Values from experiment

According to lab measurements, CsCd4Ga5Se12 (hexagonal setting of rhombohedral cell, calculated from X-ray cell) has a density of 5.322 g/cm³.
In the laboratory, SiC (ceramic, porosity 0 to 5%) shows a density of 3.22 g/cm³.
In the laboratory, Co (P63/mmc, hcp, X-ray density, zone refined, annealed) shows a density of 8.844 g/cm³.
In the laboratory, Al2O3 (ceramic, given as specific gravity) shows a density of 3.9 g/cm³.
In the laboratory, Ag (bulk, 293 K) shows a density of 10.45 g/cm³.
In the laboratory, Na6Ca2Al6Si6O24(CO3)2 (cancrinite) shows a density of 2.45 g/cm³.
According to lab measurements, Hf0.008Zr0.992TiO4 (high-temperature form, α-PbO2 type, X-ray density) has a density of 5.118 g/cm³.
In the laboratory, K (nominal density) shows a density of 0.86 g/cm³.
According to lab measurements, Cu(NH3)4SO4(H2O) (298 K) has a density of 1.81 g/cm³.
In the laboratory, HgIn2Te4 (I-4, defect chalcopyrite) shows a density of 6.3 g/cm³.
According to lab measurements, P (black phosphorus, orthorhombic) has a density of 2.69 g/cm³.
According to lab measurements, (NH4)2S2O3 (C2/m) has a density of 1.64 g/cm³.
According to lab measurements, Ag2Se (P212121, naumannite, calculated from X-ray cell) has a density of 8.24 g/cm³.
In the laboratory, CuB(OH)4Cl (P4/n, bandylite) shows a density of 2.81 g/cm³.
According to lab measurements, MgTiO3 (R-3, geikielite) has a density of 4 g/cm³.
According to lab measurements, W20O58 (P2/m, β-tungsten oxide (WO2.9), monoclinic) has a density of 7.15 g/cm³.
According to lab measurements, GaN (P63mc, wurtzite) has a density of 6.11 g/cm³.
In the laboratory, K2Pd(OH)6 (R-3, X-ray density) shows a density of 3.18 g/cm³.
According to lab measurements, VP (hexagonal) has a density of 5 g/cm³.
In the laboratory, As2S3 shows a density of 3.45 g/cm³.
In the laboratory, GaAs (F-43m, zincblende, 300 K) shows a density of 5.315 g/cm³.
In the laboratory, Cs4Ge2Se6 (monoclinic) shows a density of 4.248 g/cm³.
According to lab measurements, TeI (C2/m, β) has a density of 5.56 g/cm³.
In the laboratory, Zr3Si2 shows a density of 5.86 g/cm³.